Zr5Re24 has no band gap: it is a metal. Re2Sc has a band gap of 0 eV. It is a metal. For MoRe, the band gap is zero. C2ReW is a metal, with no band gap.